UPt3 (low temperature ordered moment, for U) by measurement -> ordered moment 0.02 μB
UAs (Fm-3m, rock-salt, below 66 K, magnetic cell doubled along c, for U) by measurement -> ordered moment 2.2 μB
PuPd3 (Pm-3m, AuCu3 type, for Pu) by measurement -> ordered moment 0.8 μB
UAsSe (P4/nmm, PbFCl type, for U, along c) by measurement -> ordered moment 1.5 μB